Measured properties

Experiments find that Al2O3 (at 2.14138e+06 nm, alumina, at 140 GHz) has a refractive index of 3.1. Experiment gives GaAs (approximate, for 1300-1600 nm) a refractive index of 3.4. Experiment gives PbF2 (at 587 nm) a refractive index of 1.8. Experiments find that CaSi2O5(H2O)2 (at 589 nm, nekoite, mean index) has a refractive index of 1.5. Experiments find that TiO2 (P42/mnm, at 589 nm, rutile, natural mineral, in the basal plane) has a refractive index of 2.6. Experiments find that C (Fd-3m, diamond, red light) has a refractive index of 2.4. Experiment gives K6Nd4(SO4)9(H2O)8 (at 589 nm, least principal value) a refractive index of 1.5. Experiments find that (UO2)6(OH)10(SO4)(H2O)12 (at 589 nm, uranopilite, greatest principal value) has a refractive index of 1.6. Experiments find that AgBr (Fm-3m, at 589 nm, rock-salt) has a refractive index of 2.3. Experiment gives Na3AlF6 (at 589 nm, cryolite, weakly birefringent) a refractive index of 1.3. Experiment gives Mg2SiO4 (at 589 nm, forsterite, mean of principal indices) a refractive index of 1.6. Experiment gives NH4NH2SO3 (at 589 nm, greatest principal value) a refractive index of 1.5. Experiments find that Ba0.25Sr0.75Nb2O6 (P4bm, at 632.8 nm, along c) has a refractive index of 2.3. Experiments find that BeAl2O4 (Pnma, at 589 nm, chrysoberyl, natural mineral, varies with Fe content, middle principal value) has a refractive index of 1.7. Experiment gives BaF2 (at 11000 nm, 300 K) a refractive index of 1.4. Experiments find that SiC has a refractive index of 2.5. Experiments find that NaAlAsO4F (at 589 nm, greatest principal value) has a refractive index of 1.7. Experiments find that K2FeCl4(H2O)2 (at 589 nm, douglasite, extraordinary index; monoclinic, treated as uniaxial, along c) has a refractive index of 1.5. Experiments find that Al(OH)3 (at 589 nm, bayerite, single value) has a refractive index of 1.6. Experiments find that Pr2(SO4)3(H2O)8 (at 589 nm, monoclinic, middle principal value) has a refractive index of 1.5. Experiments find that K2Mg5(Si2O5)6 (at 589 nm, greatest principal value) has a refractive index of 1.6. Experiment gives ZnS (at 450 nm, cubic (-43m)) a refractive index of 2.5. Experiment gives Al (at 124 nm) a refractive index of 0.044. Experiments find that TiO2 (film, at 550 nm, substrate at 30 C) has a refractive index of 1.9.